- GaAs (zincblende, for Ga-As): bond length (measured) 2.5 Å
- K2Bi8Se13 (axial bond of BiSe5 square pyramid, for Bi-Se): bond length (measured) 2.7 Å
- UPt4Ge12 (Im-3, filled skutterudite, for Pt-Ge): bond length (measured) 2.5 Å
- Mg0.3Fe0.7SiO3 (clinohypersthene (clinopyroxene), mean of 6 bonds, M1 site, for (Mg,Fe)-O): bond length (measured) 2.1 Å
- MoS2 (monolayer, hexagonal (semiconducting), for Mo-S): bond length (measured) 2.4 Å
- Sb2S3 (amorphous, for Sb-S): bond length (measured) 2.5 Å
- KH2AsO4 (for O-H): bond length (measured) 1.1 Å
- Te2O3(SO4) (shortest of three short Te-O bonds, for Te-O): bond length (measured) 1.9 Å
- Na1.67Mg0.67Al10.33O17 (β″-alumina, Al(1)-O(2), octahedral site, for Al-O): bond length (measured) 1.9 Å
- LiMnAs (P4/nmm, LiMnP type, for Mn-Mn): bond length (measured) 3 Å
- NiF2 (rutile type, other two of the six M-X bonds, for Ni-F): bond length (measured) 2 Å
- TmBa2Cu3O7 (Pmmm, orthorhombic, Cu(2)-O(2) in-plane bond, for Cu-O): bond length (measured) 1.9 Å